Measurements on Mo (bulk) yield a resistivity of 5.6 μΩ cm. By experiment, one obtains for TiN (film, typical value, epitaxial film, 298 K) a resistivity of 20 μΩ cm. Measurements on Th (Fm-3m, A1, 273 K) yield a resistivity of 12 μΩ cm. By experiment, one obtains for Pt0.779Rh0.221 (annealed) a resistivity of 19 μΩ cm. Measurements on Mg (P63/mmc, hcp, 293 K) yield a resistivity of 4.4611 μΩ cm. By experiment, one obtains for Li (300 K) a resistivity of 9.55 μΩ cm. By experiment, one obtains for Cs (conductivity, solid, 273 K) a resistivity of 19.3 μΩ cm. By experiment, one obtains for Co (electrical conductivity, 298 K) a resistivity of 5.26 μΩ cm.